compound & method & band gap [eV] \\
\hline
K4Nb6O17 & experiment & 3.3 \\